Experiments find that BeB12 (tetragonal, 300 K) has a unit cell of a = 8.8 Å, c = 5.08 Å. Experiments find that Zr3AlC2 (P63/mmc) has a unit cell of a = 3.33 Å, c = 19.95 Å. Experiments find that Hf5Si3 (P63/mcm, Mn5Si3 type) has a unit cell of a = 7.89 Å, c = 5.55 Å. Experiment gives Au3Hg (P63/mmc, A3) a unit cell of a = 2.918 Å, c = 4.811 Å. Experiments find that CuErPbS3 (orthorhombic) has a unit cell of c = 10.106 Å. Experiments find that Mg2Tb (P63/mmc, MgZn2 type, about 32 at.% Tb) has a unit cell of a = 6.042 Å, c = 9.776 Å. Experiments find that Tl2Pt4S6 (hexagonal) has a unit cell of a = 12.26 Å, c = 17.58 Å. Experiment gives MnSe2 (Pa-3, pyrite) a unit cell of a = 6.43 Å. Experiments find that Na2In2Sb3 (monoclinic) has a unit cell of a = 14.595 Å, b = 7.532 Å, c = 15.635 Å. Experiments find that AgGaS2 (I-42d, chalcopyrite) has a unit cell of a = 5.74 Å. Experiments find that BeNi (Pm-3m, CsCl type, 50.2 at.% Be) has a unit cell of a = 2.62 Å. Experiment gives BaI2(H2O)2 a unit cell of a = 11.089 Å, b = 7.634 Å, c = 8.656 Å. Experiment gives CaSO4 (anhydrite, natural mineral, Amma setting, 295 K) a unit cell of a = 7.003 Å, b = 6.996 Å, c = 6.242 Å. Experiments find that Pb12As3.2Sb2.8S21 (arsenmarcobaldiite, triclinic) has a unit cell of a = 8.974 Å, b = 29.334 Å, c = 8.492 Å. Experiments find that KGa0.33W5.66O18 (P63/mcm) has a unit cell of a = 7.305 Å, c = 7.57 Å. Experiment gives Ca10(SiO4)3(SO4)3F2 (fluorellestadite, 1073 K) a unit cell of a = 9.559 Å, c = 7.013 Å. Experiment gives NdMnO3 (orthorhombic) a unit cell of b = 5.829 Å. Experiment gives TmCrB4 (298 K) a unit cell of a = 5.893 Å, b = 11.4 Å, c = 3.412 Å. Experiment gives Sr8Nd2(PO4)4(SiO4)2F2 (P63/m, powder, apatite) a unit cell of a = 9.717 Å, c = 7.263 Å. Experiments find that RhAsS (pyrite-type derivative, 298 K) has a unit cell of a = 5.78 Å. Experiments find that CuNd3SnS7 (hexagonal) has a unit cell of c = 6.01 Å. Experiment gives BaCoO2.74 (P-3m1, 5H) a unit cell of a = 5.657 Å, c = 11.922 Å. Experiment gives Cr2O3 (R-3c) a unit cell of a = 4.93 Å, c = 13.51 Å. Experiment gives Na2In2GeSe6 (monoclinic) a unit cell of a = 12.707 Å, b = 8.116 Å, c = 12.76 Å.